Laboratory data

composition & method & melting point [°C] \\
\hline
Cd (P63/mmc, hcp) & experiment & 321.07 \\
Y3Al5O12 (Ia-3d, garnet) & experiment & 1942 \\
Ca3Al2O6 (cubic, incongruent) & experiment & 1542 \\
Pt2Al3 & experiment & 1527 \\
YS & experiment & 2038 \\
Ga (Cmcm, gamma, metastable form) & experiment & -35.6 \\
FeTiO3 & experiment & 1400 \\
WB (β, congruent, approximate) & experiment & 2800 \\